Reported measurements

## CuV2S4 (Fd-3m, spinel)
Measured results
unit cell: a = 9.808 Å

## CsHgBr3 (E2_1 (perovskite type), listed as cubic)
Measured results
unit cell: a = 5.78 Å

## K1.54Mg0.77Ti7.23O16 (I4/m, hollandite, 919 K)
Measured results
unit cell: a = 10.197 Å, c = 2.992 Å

## Al2Si4O10(OH)2 (pyrophyllite, monoclinic)
Measured results
unit cell: a = 5.15 Å, b = 8.9 Å, c = 18.55 Å

## USb (Fm-3m, NaCl type)
Measured results
unit cell: a = 6.204 Å

## Ca10.5(P0.8V0.2O4)7 (R3c, powder, whitlockite-type)
Measured results
unit cell: a = 10.444 Å, c = 37.379 Å

## LaF3 (powder, tysonite)
Measured results
unit cell: a = 7.183 Å

## RbB2H5.6O6.3 (298 K)
Measured results
unit cell: a = 11.276 Å, b = 13.097 Å, c = 16.751 Å